Li4SnS4's band gap is about 3.54 eV.

What is the band gap of Li3GaN2? It is about 4.15 eV.